ErBa2Cu3O6.53 (YBa2Cu3O7 type, ordering of Er moments) | experimental | Néel temperature 0.46 K